Experiment gives SnCl4 a heat of fusion of 9.16 kJ/mol.
Experiments find that Ni (fcc) has a heat of fusion of 17.48 kJ/mol.
Experiment gives LiF a heat of fusion of 27.1 kJ/mol.
Experiments find that NbBr5 has a heat of fusion of 24 kJ/mol.
Experiments find that CaSO4 has a heat of fusion of 25.4 kJ/mol.
Experiment gives Na3AlF6 (cryolite) a heat of fusion of 111.8 kJ/mol.
Experiment gives HgBr2 a heat of fusion of 17.9 kJ/mol.
Experiment gives NaOH a heat of fusion of 6.611 kJ/mol.
Experiments find that U (cubic) has a heat of fusion of 8.52 kJ/mol.
Experiments find that In (tetragonal) has a heat of fusion of 3.3 kJ/mol.
Experiment gives N2 (solid) a heat of fusion of 0.716 kJ/mol.
Experiment gives Na (enthalpy term of linear free energy of melting) a heat of fusion of 2.594 kJ/mol.
Experiments find that NbCl5 (polycrystal) has a heat of fusion of 33.878 kJ/mol.
Experiment gives NH3 (solid) a heat of fusion of 5.66 kJ/mol.
Experiment gives Tl2S a heat of fusion of 12.5 kJ/mol.
Experiments find that ICl (β) has a heat of fusion of 9.498 kJ/mol.
Experiment gives Zr (bcc) a heat of fusion of 18.8 kJ/mol.
Experiment gives GeBr4 a heat of fusion of 12.13 kJ/mol.
Experiments find that SiO2 (quartz) has a heat of fusion of 8.541 kJ/mol.
Experiment gives Ge (Fd-3m, diamond) a heat of fusion of 36.94 kJ/mol.
Experiment gives KHF2 (β) a heat of fusion of 6.568 kJ/mol.
Experiment gives LiCl (powder) a heat of fusion of 19.832 kJ/mol.
Experiment gives HNO3(H2O)3 (P212121) a heat of fusion of 29.09 kJ/mol.
Experiments find that CO (solid) has a heat of fusion of 0.8356 kJ/mol.
Experiment gives Au a heat of fusion of 12.55 kJ/mol.
Experiments find that Li2Si2O5 has a heat of fusion of 54 kJ/mol.
Experiment gives SnCl2 (orthorhombic) a heat of fusion of 12.77 kJ/mol.
Experiment gives ReF6 a heat of fusion of 4.6 kJ/mol.
Experiments find that As2O3 has a heat of fusion of 18.41 kJ/mol.
Experiment gives CsNO2 a heat of fusion of 12 kJ/mol.
Experiment gives ZrCl4 (at triple point) a heat of fusion of 29 kJ/mol.
Experiments find that Cr (bcc) has a heat of fusion of 21 kJ/mol.